- Bi0.7Sr0.3Fe0.7Ti0.3O3 (canted, parasitic weak ferromagnetism): magnetic order (experimental) antiferromagnetic
- Li3Ni2SbO6 (zigzag, quasi-two-dimensional, easy-axis): magnetic order (experimental) antiferromagnetic
- NiF2 (canted, with weak ferromagnetism): magnetic order (experimental) antiferromagnetic
- Na5V3F14 (chiolite type): magnetic order (experimental) ferrimagnetic
- Ba2MgReO6 (Fm-3m, double perovskite): magnetic order (experimental) ferromagnetic
- MnSe (Fm-3m, α, B1): magnetic order (experimental) antiferromagnetic
- V5Se8 (film, ultra-thin film): magnetic order (experimental) ferromagnetic
- HoMo6S8 (Chevrel phase, below 0.65 K): magnetic order (experimental) ferromagnetic
- LiNi0.5Mn1.5O4 (spinel): magnetic order (experimental) ferrimagnetic
- MnO (Fm-3m, rock-salt, 80 K): magnetic order (experimental) antiferromagnetic
- Ti0.94Ta0.06O2 (film, anatase, defect-induced, grown at 600 C in 1e-5 Torr oxygen): magnetic order (experimental) ferromagnetic
- RbFeF4 (layer-type): magnetic order (experimental) antiferromagnetic
- Ce3PtIn11 (coexists with superconductivity): magnetic order (experimental) antiferromagnetic
- Ni50Mn30Ga20 (5M martensite): magnetic order (experimental) ferromagnetic
- Ni3Al (Pm-3m, L1_2 (Cu3Au type), weak itinerant ferromagnet): magnetic order (experimental) ferromagnetic
- GdNiIn (P-62m, ZrNiAl type): magnetic order (experimental) ferromagnetic